K2Pd(SO3)2(H2O) (for Pd-S) was studied experimentally, and its bond length equals 2.241 Å.
(NH4)2PbCl6 (cubic, for Pb-Cl) was studied experimentally, and its bond length equals 2.48 Å.
Gd12I17C6 (for C-C) was studied experimentally, and its bond length equals 1.45 Å.
As measured, LiCu2Sn (P63/mmc, powder, ReB3-type superstructure, for Cu-Cu) is found to have a bond length of 2.55 Å.